BaOs₄P₁₂
Band gap: 0 eV

Os₄Al₁₃
Band gap: 0 eV

Os₂Y
Band gap: 0 eV

AlOs
Band gap: 0 eV

AsHfOs
Band gap: 0 eV

B₂OsY
Band gap: 0 eV